Experimental results

Experiment gives CuO(UO3)(H2O)2 (at 589 nm, vandenbrandite, greatest principal value) a refractive index of 1.8. Experiments find that CuCl2(H2O)2 (at 589 nm, eriochalcite, least principal value) has a refractive index of 1.644. Experiment gives TeO2 (at 632.8 nm, tetragonal, in the basal plane) a refractive index of 2.258. Experiments find that CaB2Si2O8 (at 589 nm, danburite, single listed index) has a refractive index of 1.633. Experiments find that CdSe (at 4300 nm) has a refractive index of 2.4. Experiment gives BaTiO3 (long-wavelength electronic limit n_inf, extrapolated, along c) a refractive index of 2.25. Experiments find that CuAlSe2 (at 600 nm, along c) has a refractive index of 2.6489. Experiments find that K2Zn(SO4)2(H2O)6 (at 431 nm, least principal value) has a refractive index of 1.4868. Experiments find that NaF (at 589 nm, 298 K) has a refractive index of 1.326. Experiment gives SiO2 (amorphous, at 4300 nm) a refractive index of 1.37. Experiments find that ZnSe (at 10000 nm, approximate; source says most values are at 10 um) has a refractive index of 2.4. Experiments find that Na2HAsO4(H2O)7 (at 589 nm, middle principal value, 298 K) has a refractive index of 1.466.